Ir2Th has no band gap: it is a metal. For Sn3Th, the band gap is zero.